Laboratory data

| compound | activation energy of diffusion [kcal/mol], lab-measured |
|---|---|
| Fe0.8185Mn0.1815 (polycrystal, for Fe, 1263 to 1573 K) | 67.4 |
| K (polycrystal, for K, 273 to 333 K) | 9.75 |
| KAlSi2O6 (powder, leucite, natural crystals, anhydrous, bulk exchange of 10-20 um grains, for O, 1273 to 1573 K) | 14 |
| Pt (fcc, for Pt) | 68.1 |
| Fe (chemical diffusion, at 0 at.% Sb, for Sb, 1053 to 1223 K) | 63.1 |
| Li (polycrystal, 92.5% purity, for Ag, 338 to 434 K) | 12.83 |
| In (for In, in the basal plane, 317 to 417 K) | 18.7 |
| Fe (α, paramagnetic, for Fe, 1082 to 1178 K) | 57.2 |
| Fe (γ, Armco iron, from boriding layer growth, for B, 1273 to 1473 K) | 21.2 |
| Ni0.67Fe0.33 (for Fe, 1223 to 1473 K) | 57 |
| Fe0.9096Si0.0904 (for Si) | 51.12 |
| Cu (for Pb, 1006 to 1225 K) | 43.56 |
| PbTe (Fm-3m, rock-salt, for Sn, 773 to 1073 K) | 36 |
| NbNi3 (pseudo-hexagonal, for Ni, 1405 to 1525 K) | 88.7 |
| Co0.93Cr0.07 (for Co, 1373 to 1623 K) | 79.3 |
| Ni0.473Al0.527 (Pm-3m, B2, for Co, 1323 to 1623 K) | 56.6 |